Experimental results

| formula | Néel temperature [K], measured |
|---|---|
| Au5Mn2 | 353 |
| LaMnO3.055 (11% Mn4+, approximate) | 133 |
| ZnFe2O4 | 9.5 |
| RbFeBr3 (three-dimensional ordering of chain compound) | 5.5 |
| CaMnO3 (approximate value) | 130 |
| UP0.4S0.6 (approximate) | 200 |
| BaFe2As2 | 136 |
| FeTiO3 (R-3, ilmenite, natural ilmenite, lunar and terrestrial samples) | 57 |